Experimental results

SiC (ceramic, pressureless sintered) by measurement -> thermal conductivity 0.43 W/(cm K)
Y2O3 (ceramic, corrected to zero porosity, 366.5 K) by measurement -> thermal conductivity 0.143 W/(cm K)
La2Be2O5 (along c) by measurement -> thermal conductivity 0.047 W/(cm K)
Sn (high-purity, 300 K) by measurement -> thermal conductivity 0.666 W/(cm K)
Al (highly purified specimen, 800 K) by measurement -> thermal conductivity 2.18 W/(cm K)
PuO2 (corrected to 100% density, 573 K) by measurement -> thermal conductivity 0.06 W/(cm K)
Cd (273 K) by measurement -> thermal conductivity 0.97 W/(cm K)
AgBr (cubic, 313.2 K) by measurement -> thermal conductivity 0.0071 W/(cm K)
SiO2 (α-quartz, in the basal plane, 300 K) by measurement -> thermal conductivity 0.0621 W/(cm K)
GaAs (solid near melting point) by measurement -> thermal conductivity 0.07 W/(cm K)
Al (99.5% purity, 473.15 K) by measurement -> thermal conductivity 2.28 W/(cm K)
UN (Fm-3m, NaCl type, 1023 K) by measurement -> thermal conductivity 0.2 W/(cm K)
SrTiO3 (90 K) by measurement -> thermal conductivity 0.2 W/(cm K)
Au (fcc, 283 to 373 K) by measurement -> thermal conductivity 3.098 W/(cm K)
Pt (1000 K) by measurement -> thermal conductivity 0.781 W/(cm K)
SiC (semi-insulating) by measurement -> thermal conductivity 3.3 W/(cm K)
Ge (Fd-3m, diamond, high purity, 298 K) by measurement -> thermal conductivity 0.586 W/(cm K)
Zn (P63/mmc, hcp, along a) by measurement -> thermal conductivity 1.24 W/(cm K)
SiO2 (amorphous, fused silica, 673 K) by measurement -> thermal conductivity 0.019 W/(cm K)
Au (purity at least 99.9%, 1100 K) by measurement -> thermal conductivity 2.71 W/(cm K)
Hf (hcp, 573 K) by measurement -> thermal conductivity 0.21 W/(cm K)
Ag (purity at least 99.9%, 1 K) by measurement -> thermal conductivity 39.4 W/(cm K)
SiC (6H) by measurement -> thermal conductivity 4 W/(cm K)
Tl (polycrystal, 273.2 K) by measurement -> thermal conductivity 0.469 W/(cm K)
W (low-temperature maximum of pure metal, 8 K) by measurement -> thermal conductivity 85.3 W/(cm K)
MgO (recommended values, 99.96% pure, 100 K) by measurement -> thermal conductivity 2.7 W/(cm K)
Ge (Fd-3m, diamond, 200 K) by measurement -> thermal conductivity 0.95 W/(cm K)
SiC (6H) by measurement -> thermal conductivity 3.5 W/(cm K)
BN (hexagonal, CVD, 473 K) by measurement -> thermal conductivity 0.8 W/(cm K)
InAs (F-43m, zincblende) by measurement -> thermal conductivity 0.27 W/(cm K)